Measured properties

In the laboratory, NH4H2AsO4 (along c, 298 K) shows a static permittivity of 22.
According to lab measurements, K0.5Na0.5NbO3 (ceramic, hot isostatically pressed, 99.78% dense) has a static permittivity of 400.
According to lab measurements, MgO (amorphous, film, MBE film on Si(001), density about 10% below bulk) has a static permittivity of 8.74.
According to lab measurements, ZnO (hexagonal, in the basal plane) has a static permittivity of 8.3.
According to lab measurements, Si (approximate, depletion layer) has a static permittivity of 12.
According to lab measurements, SiO2 (point group 32, in the basal plane) has a static permittivity of 4.3.
In the laboratory, GaAs (at 300 GHz, partly sample-dependent) shows a static permittivity of 12.9.
In the laboratory, PbTiO3 (film, sputtered on sapphire at 580 C, 298 K) shows a static permittivity of 370.
In the laboratory, Ba0.9Ca0.1TiO3 (ceramic, tetragonal, 298 K) shows a static permittivity of 900.
According to lab measurements, EuBa2ZrO5.5 (Fm-3m, at 1 MHz) has a static permittivity of 30.
In the laboratory, Ba3MnNb2O9 (ceramic, perovskite, 9.3 GHz) shows a static permittivity of 39.
According to lab measurements, Na0.88Bi0.12Nb0.76Ti0.24O3 (ceramic) has a static permittivity of 1350.
According to lab measurements, SiO2 (quartz, at about 100 MHz, along c) has a static permittivity of 4.6.
According to lab measurements, RbCl0.8Br0.2 (Fm-3m, NaCl structure) has a static permittivity of 5.06.
According to lab measurements, Ni(NH4)2(SO4)2(H2O)6 (third principal value, monoclinic crystal) has a static permittivity of 5.08.
In the laboratory, SiO2 (amorphous, fused quartz, at 1 MHz, 293 K) shows a static permittivity of 3.8.
According to lab measurements, BaNd2Ti4O12 (ceramic, tungsten bronze type, microwave, nominal composition BaO-Nd2O3-4TiO2) has a static permittivity of 84.
In the laboratory, KCl shows a static permittivity of 4.87.
In the laboratory, KH2PO4 (paraelectric, point group -42m, unclamped (constant stress), along c) shows a static permittivity of 21.
In the laboratory, BaMgF4 (at 100 MHz, along c, 298 K) shows a static permittivity of 8.
In the laboratory, GdAlO3 (ceramic, orthorhombic perovskite, microwave (X-band), sintered up to 97% dense, 298 K) shows a static permittivity of 14.7.
According to lab measurements, AlN (microwave frequency) has a static permittivity of 9.
According to lab measurements, PbMg0.2333Nb0.4667Ti0.3O3 (commercial PMN-30PT, Cerac., [001]-oriented, along [001]) has a static permittivity of 5000.
In the laboratory, ZnTiO3 (R-3, ceramic, ilmenite, microwave, 10 GHz) shows a static permittivity of 19.